Measured properties

compound & method & resistivity [μΩ cm] \\
\hline
Au (bulk) & experiment & 2.36 \\
Bi (refined metal) & experiment & 120 \\
Mg (bulk value) & experiment & 4.4 \\
Al64Cu20Ru15Si1 (icosahedral quasicrystal, electrical conductivity, 298 K) & experiment & 2560 \\
TiC (fcc) & experiment & 52 \\
Pb (Fm-3m, fcc) & experiment & 19 \\
Au0.982Pd0.018 (293 K) & experiment & 2.86 \\
Pt (100 K) & experiment & 2.79 \\
Cs (residual resistivity subtracted, 150 K) & experiment & 8.8 \\
As (R-3m, α, rhombohedral, 293 K) & experiment & 33.3 \\
Pt0.9Ir0.1 (annealed at 1000 C, 273 K) & experiment & 23.1 \\
Fe (given as electrical conductivity, 298 K) & experiment & 10 \\
Re (hcp, in the basal plane, 300 K) & experiment & 21.02 \\
Zn (hexagonal, 298 K) & experiment & 6 \\
Ag0.798Pd0.202 (80 wt% Ag, 350 K) & experiment & 10.47 \\
Au0.448Pd0.552 & experiment & 32 \\
Al (Fm-3m, fcc, 99.5% purity, 293 K) & experiment & 2.65 \\
ThC2 (α) & experiment & 30 \\
Al (bulk) & experiment & 2.82 \\
Cu0.951Zn0.049 (95 wt% Cu, 273 K) & experiment & 2.78 \\
Co (electrical conductivity, 298 K) & experiment & 5.56 \\
Cu (RRR 100, 94 K) & experiment & 0.325 \\
Fe (pure, annealed, approximate typical value) & experiment & 9.7 \\
Cd (printed as conductivity, 273 K) & experiment & 6.8 \\
Zr59Rh41 (amorphous, film, 300 K) & experiment & 187 \\
Ag0.297Pd0.703 (polycrystal, 293 K) & experiment & 40.6 \\
Fe (Im-3m, alpha (bcc), 99.9+% purity, 293 K) & experiment & 9.71 \\
Nb0.5Zr0.5 (polycrystal, alloy wire, 200 K) & experiment & 59 \\
Ag & experiment & 1.64 \\
Nb (Im-3m, bcc, 273 K) & experiment & 15.22 \\
Rh (1200 K) & experiment & 26 \\
Sc (hcp) & experiment & 61 \\